Values from experiment

- InAs (direct): pressure slope of the gap (experimental) 100 meV/GPa
- Ge (intrinsic, from resistance change under stress, piezoresistance, 298 K): pressure slope of the gap (experimental) 50 meV/GPa
- CuGaS2 (I-42d, A transition, 300 K): pressure slope of the gap (experimental) 34 meV/GPa
- GaSb (direct gap): pressure slope of the gap (experimental) 145 meV/GPa
- ZnTe: pressure slope of the gap (experimental) 83 meV/GPa
- Ge (indirect): pressure slope of the gap (experimental) 51 meV/GPa
- CdSe (direct gap): pressure slope of the gap (experimental) 50 meV/GPa
- SmS (Fm-3m, cubic, 4f-5d transition, optical absorption): pressure slope of the gap (experimental) -100 meV/GPa
- GaP (F-43m, zincblende, 300 K): pressure slope of the gap (experimental) -11 meV/GPa
- GaN (P63mc, wurtzite, direct gap, from exciton emission, linear term of quadratic fit, photoluminescence, 300 K): pressure slope of the gap (experimental) 47 meV/GPa
- ZnSnP2 (I-42d, chalcopyrite, absorption, 300 K): pressure slope of the gap (experimental) 75 meV/GPa
- GaAs (F-43m, zincblende): pressure slope of the gap (experimental) 126 meV/GPa
- GaAs0.885P0.115 (direct gap, N-doped, 0-40 kbar, photoluminescence): pressure slope of the gap (experimental) 107 meV/GPa
- GaN (P63mc, wurtzite): pressure slope of the gap (experimental) 39 meV/GPa